Reported measurements

According to lab measurements, Ni (powder, relative to water = 1, a few degrees above 0 C) has a heat capacity of 25.42 J/(mol K). According to lab measurements, KOH (298 K) has a heat capacity of 66 J/(mol K).